Experimental results

Ti2GaN (P63/mmc, theoretical density from lattice parameters) by measurement -> density 5.8 g/cm³
NH4NO3 (ε, cubic, phase stable 125.2-169.6 C, measurement temperature uncertain) by measurement -> density 1.6 g/cm³
Na2Se (cubic, 283 K) by measurement -> density 2.6 g/cm³
Ce3Cl(SiS4)2 (monoclinic) by measurement -> density 3.9 g/cm³
CuBiS2 (emplectite, 298 K) by measurement -> density 6.4 g/cm³
MgBr2(H2O)6 (C2/m, monoclinic) by measurement -> density 2 g/cm³
Cu (printed as specific gravity) by measurement -> density 8.9 g/cm³
Mn2P (P-62m, Fe2P type) by measurement -> density 6.3 g/cm³
NaNi4(CO3)3(OH)3(H2O)3 (P63, kambaldaite) by measurement -> density 3.2 g/cm³
CaCO3 (powder, relative density, ground natural limestone) by measurement -> density 2.7 g/cm³
CuCo2S4 (carrollite, mineral, specific gravity) by measurement -> density 4.8 g/cm³
Cu2O (Pn-3m, cuprite, 299 K) by measurement -> density 6.1 g/cm³
MnCO3 (R-3c, rhodochrosite, given as specific gravity) by measurement -> density 3.7 g/cm³
SnO2 (P42/mnm, rutile, theoretical (X-ray) density) by measurement -> density 7 g/cm³
Bi2Te4O11 (P21, chekhovichite, measured specific gravity) by measurement -> density 6.9 g/cm³
Al2SiO5 (sillimanite, specific gravity of natural mineral) by measurement -> density 3.2 g/cm³